{"formula": "AgTlSe (TiNiSi type)", "source": "experimental", "unit cell": "a = 7.476 Å, b = 4.638 Å, c = 8.39 Å"}
{"formula": "Nd2O3 (P-3m1, La2O3 type)", "source": "experimental", "unit cell": "a = 3.832 Å, c = 6.003 Å"}
{"formula": "BaAl2Si2O8 (paracelsian)", "source": "experimental", "unit cell": "a = 9.065 Å, b = 9.568 Å, c = 8.578 Å"}
{"formula": "FeCr2Te4 (monoclinic, NiAs-related)", "source": "experimental", "unit cell": "a = 6.7 Å, b = 3.82 Å, c = 12.1 Å"}
{"formula": "K2Ca(SO4)2(H2O) (syngenite)", "source": "experimental", "unit cell": "a = 9.72 Å, b = 7.16 Å, c = 6.21 Å"}
{"formula": "GaSb (F-43m, sphalerite, 298 K)", "source": "experimental", "unit cell": "a = 6.095 Å"}
{"formula": "Ca3Mn2O7 (I4/mmm, Ruddlesden-Popper type)", "source": "experimental", "unit cell": "a = 3.696 Å, c = 19.487 Å"}
{"formula": "TiN (film, CVD coating on WC, under residual stress)", "source": "experimental", "unit cell": "a = 4.238 Å"}
{"formula": "TlPbAs2SbS6 (jentschite, monoclinic)", "source": "experimental", "unit cell": "c = 5.847 Å"}
{"formula": "Al4SiN4O2 (15R, hexagonal setting)", "source": "experimental", "unit cell": "a = 3.01 Å, c = 41.8 Å"}
{"formula": "(UO2)Rb2P2O7", "source": "experimental", "unit cell": "a = 12.5 Å, b = 12.792 Å, c = 5.783 Å"}
{"formula": "CsH (Fm-3m, NaCl type (B1))", "source": "experimental", "unit cell": "a = 6.38 Å"}
{"formula": "RhSn (P213, FeSi type (B20))", "source": "experimental", "unit cell": "a = 5.132 Å"}
{"formula": "KH2PO4", "source": "experimental", "unit cell": "c = 6.95 Å"}
{"formula": "USnTe (P4/nmm, ZrSiS type)", "source": "experimental", "unit cell": "a = 4.259 Å, c = 9.132 Å"}
{"formula": "(NO)2Ga(NO3)5", "source": "experimental", "unit cell": "a = 7.849 Å, b = 11.658 Å, c = 13.853 Å"}
{"formula": "InN (P63mc, powder, wurtzite, strain-free)", "source": "experimental", "unit cell": "a = 3.538 Å, c = 5.704 Å"}
{"formula": "RbAmO2CO3 (P63/mmc, hexagonal)", "source": "experimental", "unit cell": "a = 5.12 Å, c = 10.46 Å"}
{"formula": "EuSe (Fm-3m, NaCl type)", "source": "experimental", "unit cell": "a = 6.197 Å"}
{"formula": "CaSO4(H2O)0.5 (powder, bassanite, monoclinic I2, pseudo-orthorhombic cell, axes with b near 6.9 A)", "source": "experimental", "unit cell": "a = 12.062 Å, b = 6.93 Å, c = 12.66 Å"}
{"formula": "MoAl5 (P63, WAl5 type)", "source": "experimental", "unit cell": "a = 4.98 Å, c = 8.964 Å"}
{"formula": "YPO4 (I41/amd, zircon type)", "source": "experimental", "unit cell": "a = 6.894 Å, c = 6.052 Å"}
{"formula": "Cs2NaTiF6 (hexagonal, Cs2NaCrF6 type)", "source": "experimental", "unit cell": "a = 6.27 Å, c = 30.91 Å"}
{"formula": "TlSCN (KSCN type)", "source": "experimental", "unit cell": "a = 6.8 Å, b = 6.78 Å"}